Laboratory data

Re (P63/mmc, hcp) | experimental | heat of fusion 34.075 kJ/mol
V | experimental | heat of fusion 23.1 kJ/mol
NaClO3 | experimental | heat of fusion 21.7 kJ/mol
BaF2 | experimental | heat of fusion 23.4 kJ/mol